Measured properties

compound	formation enthalpy (experimental) [kcal/mol]
HgS (amorphous, 291 K)	-11
Fe(OH)2 (precipitated, 298.15 K)	-136
H3PO4	-303.37
MnAs (298 K)	-13.7
Na2B6O10 (polycrystal, 298 K)	-1094.7
Rb2SiO3 (298 K)	-352.8
Fe(OH)3 (298 K)	-197.3
UO2 (298 K)	-259
TaSi2 (P6222, C40, 298 K)	-27.7
V3B2 (298 K)	-72.6
TiAl (298 K)	-17.4
Ce2O3 (298 K)	-430.9
ZnS2O6(H2O)6 (298 K)	-735.2
LaNi4Al	-58.6
UOCl2 (298 K)	-252
Mn7C3 (298 K)	-26.5
LiCl (298 K)	-98.7
Na2S (291 K)	-89.8
CsI	-87
Pb(OH)2 (298 K)	-123
BaS (alternative value)	-111.1
LiI(H2O)1 (298 K)	-141.09
KClO3 (291 K)	-91.33
MnO2 (β, rutile, 298 K)	-124.5